GeBi8Te13 (trigonal, calculated from lattice parameters) was studied experimentally, and its density equals 7.8 g/cm³.
Lu2Co17 (P63/mmc, Th2Ni17 type, X-ray density) was studied experimentally, and its density equals 9.3 g/cm³.